Measured properties

When Au (listed as dc conductivity, 298 K) is measured, the resistivity is 2.44 μΩ cm.

Researchers measured In (tetragonal, 295 K) and found that its resistivity is 8.77 μΩ cm.